URh₂Ge₂ is a metal, with no band gap.

UMn₂ is a metal, with no band gap.